- Li2SO4 (high-temperature phase I, fcc sulphate lattice, for Li): activation energy of ionic conduction (lab-measured) 33 kJ/mol
- (ZrO2)0.85(Nd2O3)0.15 (fluorite, for O): activation energy of ionic conduction (lab-measured) 104 kJ/mol